Experimental results

[experimental] TiGe2 (incongruent): melting point = 1075 °C
[experimental] AuMg: melting point = 1150 °C